Reported measurements

BaN2 (powder, CaC2 II type, for N-N) by measurement -> bond length 1.22 Å
NH4H2AsO4 (I, for O-H) by measurement -> bond length 1.19 Å
CuB2O4 (equatorial Cu-O in elongated CuO6 octahedron, for Cu-O) by measurement -> bond length 1.94 Å
Ce (Fm-3m, fcc, Cu type, phase stable at room temperature, for Ce-Ce) by measurement -> bond length 3.64 Å